Reported measurements

| composition | linear thermal expansion coefficient [10⁻⁶/K], measured |
|---|---|
| PrBaCoCuO5 (P4/mmm, tetragonal double perovskite, mean; oxygen content 5+delta, includes lattice oxygen loss on heating, 298 to 1173 K) | 17.4 |
| Mg (P63/mmc, hcp, average over directions) | 25.7 |
| Cr2N (hexagonal) | 9.36 |
| AlN (ceramic, hot pressed) | 5.6 |
| Cu0.656Zn0.344 (Fm-3m, α (fcc), 273 to 573 K) | 20.3 |
| BN (ceramic, CVD, value for 260 C, along a) | 2 |
| SiC (alpha, 298 to 1273 K) | 5.12 |
| ScN (face-centred cubic, 293 to 1343 K) | 8.4 |
| Pr2NiO4 (Ruddlesden-Popper, oxygen excess, O4+delta) | 13.6 |
| RbCl (70 K) | 21.9 |
| (ZrO2)0.98(Y2O3)0.02 (P42/nmc, polycrystal, tetragonal, 298 to 1073 K) | 10.4 |
| NdS (cubic) | 15.4 |
| SiC (F-43m, zincblende (β, 3C), 573 K) | 4.5 |
| Fe3C (polycrystal, cementite, average, ferromagnetic state below Curie temperature) | 6.8 |
| SiO2 (ceramic, α quartz, mean up to the upper temperature) | 22.2 |
| Y2(MoO4)3 (orthorhombic, mean linear, 298 to 1073 K) | -9.36 |
| MgO (ceramic, 97% MgO, 1.2% SiO2, 289 to 1755 K) | 15.3 |
| Mn (300 K) | 21.9 |
| Al (listed at 300 °C, possibly mean from 0 °C, 573 K) | 25.6 |
| Cu (close packed cubic, 298 to 773 K) | 18.5 |
| Ti (293 to 473 K) | 9.2 |
| TiO2 (P42/mnm, rutile, in the basal plane, 298 to 673 K) | 8 |
| Ag (298 K) | 19 |
| ZrTiO4 (298 to 1473 K) | 8.77 |